Measured properties

As measured, PbMoO4 (visible) is found to have a refractive index of 2.3.
CaAl2O4 (at 589 nm, greatest principal value) was studied experimentally, and its refractive index equals 1.663.